Measurements on KH2AsO4 (tetragonal, unclamped, along c) yield a static permittivity of 21.
Measurements on Ga2O3 (film, as-grown 100 nm photoelectrochemical oxide on n-GaN) yield a static permittivity of 11.
By experiment, one obtains for Si3N4 (ceramic, hot-pressed, microwave radome material) a static permittivity of 8.8.
By experiment, one obtains for Ca2B6O11(H2O)5 (component 11, at 1 kHz, 293 K) a static permittivity of 20.